Laboratory data

- Th (Fm-3m, fcc, for Th-Th, 298 K): bond length (measured) 3.6 Å
- Sb2S3 (stibnite, shortest bond at fivefold Sb(II) site, for Sb-S): bond length (measured) 2.5 Å
- Rb2Cr2O7 (P21/c, P2_1/n form, bridging Cr-O, for Cr-O): bond length (measured) 1.8 Å
- NaCa16Si23AlO60(OH)8(H2O)14 (gyrolite, average over silicate tetrahedra, for Si-O): bond length (measured) 1.6 Å
- CsMnCl3(H2O)2 (mean of 4 O, for Cs-O): bond length (measured) 3.8 Å
- CaH2 (Pnma, PbCl2 type, mean over 9-coordinate shell, for Ca-H): bond length (measured) 2.4 Å
- Y3Fe5O12 (Ia-3d, garnet, tetrahedral Fe (24d), for Fe-O): bond length (measured) 1.9 Å
- Si (Si-III (gamma), cubic, metastable, after pressure release; 1 of 4 neighbours, for Si-Si): bond length (measured) 2.3 Å
- K1.24Lu3Nb6Cl15O6 (mean, inner Cl ligand, for Nb-Cl): bond length (measured) 2.5 Å
- BaSi2 (P-3m1, high-pressure form, EuGe2 type, for Si-Si): bond length (measured) 2.5 Å
- Ba0.9La0.1Zr0.25Sn0.25In0.5O2.93H0.26 (hydrated at 250 °C, for (Zr,Sn,In)-O, 298 K): bond length (measured) 2.1 Å
- LiSi2N3 (Cmc21, wurtzite-related, mean of 4 bonds, for Li-N): bond length (measured) 2.1 Å
- FeP2 (loellingite, for P-P, 298 K): bond length (measured) 2.2 Å
- TiO2 (P42/mnm, rutile, four shorter bonds, for Ti-O): bond length (measured) 1.9 Å
- Cu6Si6O18(H2O)6 (dioptase, shortest Cu-O in CuO4 square plane, for Cu-O): bond length (measured) 1.9 Å
- Na0.76K0.04Ba0.2Nb0.8Ti0.2O3 (ceramic, cubic, for Na-O): bond length (measured) 2.8 Å
- Li3N (α, between layers, for Li-N, along c): bond length (measured) 1.9 Å
- Th2S5 (Pbcn, orthorhombic, S-S pair of polysulfide group, for S-S): bond length (measured) 2.1 Å
- FeOF (for Fe-O): bond length (measured) 2 Å
- NaN3 (β, body-centred rhombohedral, for Na-N): bond length (measured) 2.5 Å
- ThS (Fm-3m, NaCl type (B1), for Th-S): bond length (measured) 2.8 Å
- (As2O2)(SO4) (oxygen shared with sulfate, for As-O): bond length (measured) 1.9 Å
- K8Nb7P7O39 (P-1, shortest at P4 site, average structure of modulated phase, for P-O, 293 K): bond length (measured) 1.5 Å
- BeO (bonds very nearly equal, for Be-O): bond length (measured) 1.6 Å